| formula | melting point [°C], lab-measured |
|---|---|
| AlI3 | 190 |
| NbO (NaCl type) | 1945 |
| PbO | 876 |
| SnF4 | 447 |
| HgAu3 (incongruent) | 421 |
| H2O (ice, congruent) | 0 |
| NaHS(H2O)3 (orthorhombic) | 22 |
| CaBr2 (orthorhombic, slight decomposition) | 730 |
| K2SnTe5 (tetragonal) | 329 |
| Ge2S3 | 728 |
| SeF6 (triple point at 1500 Torr) | -34.7 |
| LiClO4 | 247 |
| Nd3S4 | 2040 |
| Li2GeO3 | 1239 |
| NiO (bunsenite) | 1950 |
| Fe0.65Ni0.35 | 1450 |
| CoCl2 | 724 |
| Al (commercial purity, grade L1) | 660 |
| Mg2Si | 1106 |
| Mn7C3 (approximate) | 1340 |
| CdDy2S4 (Fd-3m, spinel, congruent) | 1590 |
| BaAl2Si2O8 (barium feldspar) | 1715 |
| ThS | 2425 |
| Gd2(MoO4)3 | 1157 |
| Se | 220 |
| Na2HAsO4(H2O)12 | 28 |
| PbS (congruent) | 1115 |
| MnO | 1815 |
| F5SeOSeF5 | -82.1 |
| Zn (P63/mmc, hcp) | 419.5 |
| Ba(OH)2(H2O)8 (incongruent, melts in water of crystallization) | 77.9 |
| FeF2 (tetragonal) | 1100 |